Laboratory data

TaSi2 (P6222, C40) by measurement -> Vickers hardness 1200 kgf/mm²
NbN (Fm-3m, NaCl type) by measurement -> Vickers hardness 1396 kgf/mm²
MnO2 (polycrystal, pyrolusite, microcrystalline) by measurement -> Vickers hardness 292 kgf/mm²
VC (Fm-3m, NaCl type, microhardness) by measurement -> Vickers hardness 2100 kgf/mm²
NiAs (niccolite, natural mineral, 100 g load, anisotropic sections) by measurement -> Vickers hardness 336 kgf/mm²
TiSi2 by measurement -> Vickers hardness 768 kgf/mm²
Si3N4 (P31c, (110) face, α, HV 0.3) by measurement -> Vickers hardness 2250 kgf/mm²
TiO2 by measurement -> Vickers hardness 1100 kgf/mm²
Nb0.2W0.8 (arc-cast) by measurement -> Vickers hardness 430 kgf/mm²
NbN (microhardness) by measurement -> Vickers hardness 1400 kgf/mm²
Mo0.9937Ir0.0063 (77 K) by measurement -> Vickers hardness 350 kgf/mm²
ZrB2 by measurement -> Vickers hardness 2252 kgf/mm²
W (298 K) by measurement -> Vickers hardness 330 kgf/mm²
Mg3Si4O10(OH)2 (talc) by measurement -> Vickers hardness 20 kgf/mm²
Ag (soft condition) by measurement -> Vickers hardness 30 kgf/mm²
Cr3C2 (orthorhombic) by measurement -> Vickers hardness 2100 kgf/mm²